Values from experiment

- ZnS (Irtran 2): Knoop hardness (experimental) 354 kgf/mm²
- TiC: Knoop hardness (experimental) 2470 kgf/mm²
- TiC (load 100 g): Knoop hardness (experimental) 2470 kgf/mm²
- Mo2C (β, hexagonal): Knoop hardness (experimental) 1700 kgf/mm²
- VC ((001) face, along [1-10], 298 K): Knoop hardness (experimental) 2600 kgf/mm²
- MgF2 (polycrystal, hot-pressed): Knoop hardness (experimental) 575 kgf/mm²
- Al2O3 (ceramic, approximate, 298 K): Knoop hardness (experimental) 2100 kgf/mm²
- MgO: Knoop hardness (experimental) 910 kgf/mm²
- SiC (green abrasive grit, 200 g load): Knoop hardness (experimental) 2837 kgf/mm²
- VC: Knoop hardness (experimental) 2660 kgf/mm²
- MnS (Fm-3m, (110) face, rocksalt, along [001]): Knoop hardness (experimental) 162 kgf/mm²
- TiN (approximate): Knoop hardness (experimental) 2100 kgf/mm²